Measured properties

- LiTaO3 (at 632.8 nm, in the basal plane, 293 K): refractive index (experimental) 2.2
- Ca4Al2Fe2O10 (at 589 nm, least principal value): refractive index (experimental) 2
- GaSb (zero-frequency limit, electronic part only, 298 K): refractive index (experimental) 3.8
- KAlSi2O6 (at 589 nm, leucite, tetragonal, mean refractive index of birefringent crystal): refractive index (experimental) 1.5
- Cu(UO2)2(AsO4)2(H2O)8 (at 589 nm, metazeunerite, along c): refractive index (experimental) 1.6
- S (at 589 nm, sulfur (biaxial), least principal value): refractive index (experimental) 2
- Ca0.45Fe1.55Si2O6 (at 589 nm, clinopyroxene, middle principal value): refractive index (experimental) 1.8
- LiNbO3 (at 3391.3 nm, congruent composition, absolute index (relative to vacuum), along c, 293 K): refractive index (experimental) 2.1